Values from experiment

Researchers measured SiC (ceramic, sample density 3.1 g/cm3) and found that its linear thermal expansion coefficient is 3.9 10⁻⁶/K. When Al2O3 (ceramic, mean up to about 1000 C) is measured, the linear thermal expansion coefficient is 9 10⁻⁶/K. Researchers measured KBr (273 K) and found that its linear thermal expansion coefficient is 39 10⁻⁶/K. Researchers measured Ta2Be17 (hexagonal, 293 to 1700 K) and found that its linear thermal expansion coefficient is 15.7 10⁻⁶/K. Researchers measured V2AlC (211 MAX phase, along c) and found that its linear thermal expansion coefficient is 9.5 10⁻⁶/K. When Sn (I41/amd, polycrystal, β (b.c.t.), polycrystalline average from single-crystal data, 100 K) is measured, the linear thermal expansion coefficient is 16.5 10⁻⁶/K. When Pt0.552Rh0.448 (composition converted from wt%, 273 to 983 K) is measured, the linear thermal expansion coefficient is 10.8 10⁻⁶/K. Researchers measured Al0.73Sc0.27N (film, SiN-capped film on Mo/AlN/Si, first heating, along c, 298 to 673 K) and found that its linear thermal expansion coefficient is 6 10⁻⁶/K. Researchers measured SiC (along a) and found that its linear thermal expansion coefficient is 4.2 10⁻⁶/K. When Mg2Al4Si5O18 (ceramic, cordierite, mean coefficient) is measured, the linear thermal expansion coefficient is 1.7 10⁻⁶/K. Researchers measured TiB2 (mean coefficient) and found that its linear thermal expansion coefficient is 7.8 10⁻⁶/K. Researchers measured SiO2 (quartz, along c, 20 K) and found that its linear thermal expansion coefficient is 0.133 10⁻⁶/K. Researchers measured BiIn (along c, 300 K) and found that its linear thermal expansion coefficient is -86 10⁻⁶/K. Researchers measured La2Se3 (300 to 800 K) and found that its linear thermal expansion coefficient is 10.2 10⁻⁶/K. When MgF2 (mean linear, averaged over directions, 313 K) is measured, the linear thermal expansion coefficient is 11 10⁻⁶/K. Researchers measured SiC (ceramic, sintered, typical grade, 300 to 600 K) and found that its linear thermal expansion coefficient is 4 10⁻⁶/K. Researchers measured SiC (ceramic, beta, sintered with B and C, near full density, 298 to 773 K) and found that its linear thermal expansion coefficient is 4 10⁻⁶/K. Researchers measured Sc2(WO4)3 (orthorhombic, along b, 293 to 1073 K) and found that its linear thermal expansion coefficient is 7.5 10⁻⁶/K. Researchers measured Pb (273 to 373 K) and found that its linear thermal expansion coefficient is 27.09 10⁻⁶/K. When Cu (293 to 473 K) is measured, the linear thermal expansion coefficient is 16.8 10⁻⁶/K. When MnFe2O4 (Fd-3m, spinel) is measured, the linear thermal expansion coefficient is 12.11 10⁻⁶/K. When SiO2 (tridymite, approximate, includes low-temperature phase transitions, 273 to 473 K) is measured, the linear thermal expansion coefficient is 40 10⁻⁶/K. When LaLuO3 (perovskite, 298 to 1273 K) is measured, the linear thermal expansion coefficient is 4.1 10⁻⁶/K. Researchers measured MoSi2 (mean up to 1800 F) and found that its linear thermal expansion coefficient is 8.82 10⁻⁶/K.